Laboratory data

[experimental] NiFe2O4 (trevorite, rounded value): reflectance = 21 %
[experimental] Ag4Pd3Te4 (at 700 nm, sopcheite, R2 of anisotropic polished section): reflectance = 48.1 %